Task: give the experimental result for Sc (calorimetric).
Answer: Debye temperature 346 K

Task: give the experimental result for Mg1.8Fe0.2SiO4 (olivine, derived from measured elastic moduli at T, elastic, 700 K).
Answer: Debye temperature 706 K

Task: give the experimental result for GdMg (Pm-3m, CsCl type, diffraction, 298 K).
Answer: Debye temperature 101 K

Q: What Debye temperature has been measured for GaAs (calorimetric, 80 K)?
A: 342 K.

Q: What Debye temperature has been measured for InP (calorimetric)?
A: 322 K.

Q: What Debye temperature has been measured for Na (calorimetric, 0 K)?
A: 157 K.

Q: What Debye temperature has been measured for Pr (fit at T near theta/2, calorimetric)?
A: 120 K.

Task: give the experimental result for KBr (Fm-3m, NaCl structure, from Debye-Waller factors, diffraction, 298 K).
Answer: Debye temperature 155 K

Task: give the experimental result for Zr (hexagonal, approximate).
Answer: Debye temperature 290 K

Task: give the experimental result for Tl2Ba2CaCu2O8 (calorimetric).
Answer: Debye temperature 260 K

Q: What Debye temperature has been measured for C (Fd-3m, diamond, effective value, 273 to 1100 K)?
A: 1860 K.

Task: give the experimental result for SiO2 (coesite, elastic, 298 K).
Answer: Debye temperature 675 K

Q: What Debye temperature has been measured for Al (from T^3 law at very low T, calorimetric)?
A: 419 K.

Task: give the experimental result for La (α, elastic, 0 K).
Answer: Debye temperature 154 K

Task: give the experimental result for ZnO (P63mc, wurtzite, extrapolated to 0 K).
Answer: Debye temperature 416 K

Q: What Debye temperature has been measured for Zr (Debye fit near T = 0.3 theta, calorimetric)?
A: 240 K.